Task: give the experimental result for BaTiO3 (sample density 5.6 g/cm3).
Answer: longitudinal speed of sound 5.5 km/s